The accepted value for the band gap of mercury chromium selenide is 0.84 eV.

The valence and conduction bands of RbPbPSe4 are separated by 2.07 eV.